Reported measurements

[experimental] Cu (chemical diffusion, 0.1 wt% Co, for Co, 800 to 1073 K): diffusion prefactor D0 = 0.6 cm²/s